Experimental results

composition, source, Debye temperature [K]
"Ar (solid, from low-temperature heat capacity below 4.5 K, calorimetric)", measured, 92
"Si (diamond, mean value)", measured, 625